Reported measurements

Task: give the experimental result for Co66Fe5Cr9Si5B15 (amorphous).
Answer: saturation magnetisation 0.63 T

Task: give the experimental result for (Gd0.2Co0.8)0.84Mo0.16 (amorphous, film, sputtered).
Answer: saturation magnetisation 0.0478 T

Task: give the experimental result for Eu1.45Ca1.1Y0.45Fe3.9Si0.6Ge0.5O12 (film, garnet).
Answer: saturation magnetisation 0.0218 T

Q: What saturation magnetisation has been measured for FeCl2 (field-induced saturation of a metamagnet, along c, 1.3 K)?
A: 0.758 T.